Reported measurements

| composition | electron mass [m_e], measured |
|---|---|
| InSb (weighted average over directions) | 0.013 |
| PbSe (band curvature mass, single valley, transverse, 298 K) | 0.05 |
| Si (mean of anisotropic masses, single valley) | 0.33 |
| Ge (diamond, longitudinal) | 1.6 |
| Ga0.47In0.53As (300 K) | 0.04 |
| Si (density-of-states, all equivalent valleys included) | 1.1 |
| InP (F-43m, zincblende, conductivity, 77 K) | 0.077 |
| Ge (Fd-3m, diamond, longitudinal, 300 K) | 1.6 |
| Ga0.996Al0.004As (polycrystal, 1.8e+18 carriers per cm³, n-type, 300 K) | 0.064 |
| Ga0.25In0.75As0.5P0.5 (lattice-matched to InP) | 0.053 |
| Si (Fd-3m, diamond, longitudinal) | 0.93 |
| PbS (Fm-3m, halite, density-of-states) | 0.16 |
| Si (density-of-states) | 1.1 |
| GaAs (low-field value, from thermionic emission mass table) | 0.068 |
| AlAs (longitudinal) | 0.97 |
| CrSi2 (P6222, C40, density-of-states) | 20 |